Band gap
- Cu2BaSnSeS3: 1.8 eV
- LiH3(SeO3)2: 4.9 eV